Measured properties

formula	density (experimental) [g/cm³]
SiC (P63mc, α, hexagonal, polytype uncertain)	3.21